## Ni0.53Sb0.47 (γ, for Sb, in the basal plane, 1150 to 1373 K)
Measured results
diffusion prefactor D0: 3.4 cm²/s

## AgCl (pure, for Cl, 603 to 713 K)
Measured results
diffusion prefactor D0: 133 cm²/s

## SiO2 (amorphous, for Na, 523 to 846 K)
Measured results
diffusion prefactor D0: 0.398 cm²/s

## Co0.0003Ni0.9997 (polycrystal, contains 0.1-0.2% Mg, for Ni, 1423 to 1663 K)
Measured results
diffusion prefactor D0: 1.39 cm²/s

## Ti (polycrystal, β, second of two listed Arrhenius terms, for Ti, 1173 to 1813 K)
Measured results
diffusion prefactor D0: 1.09 cm²/s

## GaAs (low doping, neutral-vacancy term, for Be)
Measured results
diffusion prefactor D0: 7e-06 cm²/s

## Ca (Im-3m, bcc, for Fe, 773 to 1073 K)
Measured results
diffusion prefactor D0: 3.2e-05 cm²/s

## InAs (for Sn, 900 to 1200 K)
Measured results
diffusion prefactor D0: 1.5e-06 cm²/s

## Mo0.1Pd0.9 (chemical interdiffusion, for Mo, 1273 to 1873 K)
Measured results
diffusion prefactor D0: 0.9 cm²/s

## Fe0.1Ni0.9 (Fm-3m, gamma, chemical interdiffusion, for Ni, 1273 to 1563 K)
Measured results
diffusion prefactor D0: 49.5 cm²/s

## Mo (for Nb, 2173 to 2548 K)
Measured results
diffusion prefactor D0: 14 cm²/s

## Bi2Te3 (for Sb, 533 to 773 K)
Measured results
diffusion prefactor D0: 0.00043 cm²/s